Laboratory data

| composition | hyperfine field [T], lab-measured |
|---|---|
| Zn0.3Fe2.7O4 (powder, spinel, octahedral B site, average of field distribution, fine co-precipitated powder, for Fe, 298 K) | 39.9 |
| BaCo0.2Zn0.2Ti0.4Fe11.2O19 (P63/mmc, polycrystal, M-type hexaferrite (magnetoplumbite), 4f2 site, for Fe, 298 K) | 49.8 |
| GdCo3FeB (6i2 site, for Fe, 298 K) | 12.08 |
| Fe3O4 (magnetite, tetrahedral site, for Fe, 140 K) | 50.2 |
| CoO (dilute Fe2+ impurity from 57Co doping, close to Néel temperature, temperature not stabilised, for Fe, 298 K) | 6 |
| ZrFe2 (Laves phase, Fe sites magnetised along hard direction, 70°32′ from field-gradient axis, for Fe, 4 K) | 22.3 |
| NiFe2O4 (Fd-3m, inverse spinel, B site (octahedral), bulk, for Fe, 4.2 K) | 54.8 |
| Y2Fe14B (8j2 site, for Fe, 298 K) | 32.4 |
| Li0.62Ti0.32Fe2.03O4 (Fd-3m, powder, spinel, A site, for Fe, 298 K) | 48.6 |
| Fe2O3 (R-3c, hematite, corrosion product in mixed deposit, for Fe, 300 K) | 51.56 |
| La0.5Ca0.5FeO2.75 (tetrahedral site, for Fe, 295 K) | 40.1 |
| Fe (for Fe, 300 K) | 33.3 |
| Fe3Si (DO3, low-field Fe site, for Fe, 298 K) | 19.5 |
| Fe3Ga (Fm-3m, DO3, D site, for Fe, 298 K) | 31.2 |
| Fe3O4 (Cc, monoclinic Cc, octahedral Fe3+-like sites, average of 8, below Verwey transition, for Fe) | 52.58 |
| Fe (Fe0 component of multiphase Fe-Si sample, for Fe, 298 K) | 32.8 |
| Fe (at dilute W impurity site in iron foil, field sign negative, for W) | 70.8 |
| Sr3Fe2O6.9 (perovskite-rocksalt intergrowth, n = 2, site I, Fe(4-δ)+, charge disproportionated, for Fe, 4 K) | 42.1 |
| SrFeO3 (saturation value (T = 0 K), for Fe) | 33 |
| Fe3Si (site B, component in multiphase sample, possibly amorphous, for Fe) | 30.5 |
| Fe2SiO4 (Pnma, fayalite, low temperature, smaller-field of two Fe sites (M1, M2), for Fe) | 15 |
| Ni0.4Zn0.6Fe2O4 (Fd-3m, spinel, B site, for Fe) | 41.3 |
| Fe3O4 (Fd-3m, magnetite, tetrahedral A site; slightly Co-doped (Co0.01Fe2.99O4), for Fe, 298 K) | 49.1 |
| Fe (Im-3m, powder, α, α-Fe component in annealed spark-eroded Mg(O)-Fe powder, for Fe, 293 K) | 33 |